Reported measurements

Sr0.7Nd0.3Fe9.7Co0.3O19 (P63/mmc, powder, magnetoplumbite, 4f2 site, nominal Fe-deficient composition, for Fe, 298 K) by measurement -> hyperfine field 51.6 T
BaFe11MnO19 (hexaferrite, 12k site, for Fe, 80 K) by measurement -> hyperfine field 50.4 T
Y2Co7B3 (Co 6i1 site, first of two signals, for Co, 4.2 K) by measurement -> hyperfine field 7.99 T
Fe (Im-3m, film, α (bcc), 10 nm Fe layers in as-deposited Fe/Ti multilayer, for Fe, 298 K) by measurement -> hyperfine field 32.9 T
FeCl2 (powder, for Fe, 5 K) by measurement -> hyperfine field 0.4 T
Y3Fe5O12 (Ia-3d, garnet, octahedral a site, 0.50 T applied field, for Fe, along [111], 298 K) by measurement -> hyperfine field 48.1 T
FeOOH (feroxyhite (δ), for Fe, 300 K) by measurement -> hyperfine field 45.1 T
Fe3O4 (magnetite, Fe2.5+ B site, average field, for Fe, 130 K) by measurement -> hyperfine field 48 T
La2Co14B (8j2 site, for Co, along c, 4.2 K) by measurement -> hyperfine field 17.05 T
Fe3O4 (spinel, tetrahedral A site, Fe3+, for Fe, 298 K) by measurement -> hyperfine field 49.1 T
Fe (powder, α, residual α-Fe in 80 h ball-milled Al-Cu-Fe powder, for Fe) by measurement -> hyperfine field 33 T
FeO(OH) (akaganeite (β), weak third sextet S3, attributed to spin hopping between sites, for Fe, 30 K) by measurement -> hyperfine field 46.9 T